Measurements on Y3Al5O12 (extrinsic, oxygen vacancies fixed by background acceptors, n-type part subtracted, for O) yield an activation energy of ionic conduction of 2.3 eV.

Measurements on KSCN (293 to 393 K) yield an activation energy of ionic conduction of 1.3 eV.

Measurements on NaUO2PO4(H2O)3 (I, for Na) yield an activation energy of ionic conduction of 0.3 eV.

By experiment, one obtains for NaBr (intrinsic, 873 to 1003 K) an activation energy of ionic conduction of 1.7 eV.

By experiment, one obtains for LiI (polycrystal, for Li, 298 to 423 K) an activation energy of ionic conduction of 0.36 eV.